{"formula": "NH4La(SeO4)2 (at 589 nm, greatest principal value)", "source": "measured", "refractive index": 1.684}
{"formula": "Ca3SiO5 (at 589 nm, hexagonal, in the basal plane)", "source": "measured", "refractive index": 1.722}
{"formula": "Na2Sr3Zr(CO3)6(H2O)3 (at 589 nm, weloganite, middle principal value)", "source": "measured", "refractive index": 1.646}
{"formula": "LaNbO4 (at 589 nm, greatest principal value)", "source": "measured", "refractive index": 2.2}
{"formula": "K0.018Na0.167Ca0.815Al1.815Si2.185O8 (at 589 nm, plagioclase, natural, unheated, middle principal value)", "source": "measured", "refractive index": 1.5735}
{"formula": "Te (polycrystal, trigonal, extrapolated to infinite wavelength)", "source": "measured", "refractive index": 4.8}
{"formula": "Ca3Fe2(SiO4)3 (at 589 nm, andradite (demantoid))", "source": "measured", "refractive index": 1.9}
{"formula": "Mn2AsO4OH (at 589 nm, greatest principal value)", "source": "measured", "refractive index": 1.809}